Reported measurements

Measurements on ZnAl2O4 (cubic, approximate) yield a melting point of 2220 K.
By experiment, one obtains for BaWO4 (I41/a, scheelite) a melting point of 1750 K.
Measurements on PbTe (Fm-3m, altaite) yield a melting point of 1190 K.
By experiment, one obtains for K2Ge2O5 a melting point of 1070 K.
Measurements on HfB2 (hexagonal) yield a melting point of 3520 K.
Measurements on Br2 (solid) yield a melting point of 266 K.
Measurements on Tc2O7 yield a melting point of 393 K.
Measurements on Ru (99.98% purity) yield a melting point of 2610 K.
By experiment, one obtains for Zn a melting point of 693 K.
Measurements on Cu2SnTe3 (melting or peritectic decomposition) yield a melting point of 684 K.
By experiment, one obtains for Ba8Ga16Si30 (clathrate, approximate) a melting point of 1400 K.
Measurements on Fe (approximate) yield a melting point of 1800 K.